Measured properties

| composition | refractive index, lab-measured |
|---|---|
| TeO2 (Pbca, at 671 nm, tellurite, middle principal value) | 2.18 |
| Al(OH)3 (at 589 nm, gibbsite, middle principal value) | 1.57 |
| Rb2Zn(SO4)2(H2O)6 (at 718 nm, monoclinic, middle principal value) | 1.4845 |
| NaAl(SO4)2(H2O)6 (P21/c, at 589 nm, tamarugite, middle principal value) | 1.486 |
| ZrSiO4 (at 589 nm, zircon, high (crystalline) type, greatest principal value) | 1.984 |
| Fe2SiO4 (at 589 nm, fayalite, single value for birefringent crystal) | 1.88 |
| Mg2Al4O3(SiO3)5 (at 589 nm, greatest principal value) | 1.541 |
| As2S3 (amorphous, linear index) | 2.4 |
| K2Pt(CN)6 (least principal value) | 1.491 |
| Ni (at 2000 nm) | 3.7 |
| NaBa3Si2B7O16(OH)4 (C2/c, at 589 nm, garrelsite, middle principal value) | 1.633 |
| CePO4 (P21/c, at 589 nm, monazite, greatest principal value) | 1.841 |
| Al2O3 (R-3c, corundum, along c) | 1.755 |
| MgFe2O4 (at 671 nm, magnesioferrite, natural mineral, lithium light) | 2.43 |
| Zn2SiO4 (R-3, at 589 nm, willemite, along c) | 1.719 |
| TiO2 (P42/mnm, rutile, visible light, along c) | 2.903 |
| BaTiO3 (film, at 1064 nm) | 2.22 |
| SiO2 (at 589 nm, quartz, mean index) | 1.54 |
| ZnS (at 450 nm, cubic, -43m) | 2.47 |
| As2S3 (amorphous, at 1560 nm, glass fibre) | 2.45 |
| Pb2CuCl2(OH)4 (at 589 nm, diaboleite, along c) | 1.85 |
| Y2O3 (film, at 550 nm) | 1.87 |
| Al2Si2O5(OH)4 (at 589 nm, nacrite, middle principal value) | 1.562 |
| Be3Al2(SiO3)6 (at 589 nm, least principal value) | 1.594 |